Task: give the experimental result for Si (complex with two hydrogen atoms, for Ir-H complex).
Answer: defect level below the conduction band 0.45 eV

Q: What defect level below the conduction band has been measured for GaP (isoelectronic electron trap, for Zn-O nearest-neighbour pair)?
A: 0.3 eV.

Task: give the experimental result for GaN (deep level, for Si).
Answer: defect level below the conduction band 0.37 eV

Q: What defect level below the conduction band has been measured for Ga2O3 (C2/m, β, deep acceptor, mainly on octahedral Ga(II) site, for Fe)?
A: 0.8 eV.

Q: What defect level below the conduction band has been measured for Si (acceptor (-/0), interstitial B, electron-irradiated, for B)?
A: 0.45 eV.

Q: What defect level below the conduction band has been measured for Ge (second acceptor level, Au-/Au2-, substitutional, for Au)?
A: 0.2 eV.

Task: give the experimental result for GaAs (donor, for As vacancy-Cd acceptor complex).
Answer: defect level below the conduction band 0.148 eV

Task: give the experimental result for Si (acceptor, irradiated n-type pulled silicon, for oxygen-vacancy pair).
Answer: defect level below the conduction band 0.17 eV

Task: give the experimental result for Si (donor, 0/+, for Ti).
Answer: defect level below the conduction band 0.28 eV

Task: give the experimental result for SiC (P63mc, film, 4H, Z1/2 centre, for C vacancy).
Answer: defect level below the conduction band 0.63 eV

Q: What defect level below the conduction band has been measured for InP (donor, substitutional, for Au)?
A: 0.55 eV.

Task: give the experimental result for SiC (film, 4H, donor, hexagonal site, implanted epilayer, approximate, for P).
Answer: defect level below the conduction band 0.053 eV

Q: What defect level below the conduction band has been measured for Si (donor, substitutional, for Rh)?
A: 0.52 eV.

Q: What defect level below the conduction band has been measured for GaAs (double donor, first level, approximate, for As antisite (EL2))?
A: 0.75 eV.

Q: What defect level below the conduction band has been measured for Si (donor, for P, 298 K)?
A: 0.045 eV.

Q: What defect level below the conduction band has been measured for Ge (acceptor, for Co)?
A: 0.31 eV.

Task: give the experimental result for Si (electron-irradiated, for vacancy-phosphorus pair).
Answer: defect level below the conduction band 0.43 eV

Task: give the experimental result for Si (0/- transition, for divacancy).
Answer: defect level below the conduction band 0.41 eV

Task: give the experimental result for Ge (acceptor, third Au level, for Au).
Answer: defect level below the conduction band 0.19 eV

Q: What defect level below the conduction band has been measured for Si (Czochralski-grown, for oxygen-vacancy complex (A centre))?
A: 0.17 eV.

Q: What defect level below the conduction band has been measured for SrTiO3 (Pm-3m, cubic perovskite, for Rh)?
A: 2.3 eV.

Task: give the experimental result for SiC (6H, 0/+ transition, semi-insulating, for carbon vacancy, 77 K).
Answer: defect level below the conduction band 1.84 eV

Task: give the experimental result for GaN (acceptor, Fe3+/2+ transition, for Fe).
Answer: defect level below the conduction band 0.68 eV

Task: give the experimental result for Ge (acceptor, (--/-) transition, for Sb-vacancy complex).
Answer: defect level below the conduction band 0.2 eV